[experimental] PbTe (Fm-3m, halite, density-of-states): electron mass = 0.21 m_e